Reported measurements

composition, source, diffusion prefactor D0 [cm²/s]
"Fe (polycrystal, α, paramagnetic, for Fe, 1052 to 1148 K)", experimental, 2.76
ZrC (for C), experimental, 14
"Zn (hcp, self-diffusion, for Zn, in the basal plane)", experimental, 0.58
"Mg2SiO4 (MgSiO3 buffered, for Mg, along [100], 1373 to 1623 K)", experimental, 22.73
"Si (intrinsic diffusion, nitrogen anneals, for P, 1083 to 1373 K)", experimental, 0.0008
"Si (neutral-vacancy component, for Sb)", experimental, 0.21
InAs (for Cd), experimental, 0.000435
"Ti (polycrystal, β, for Sc, 1213 to 1863 K)", experimental, 0.004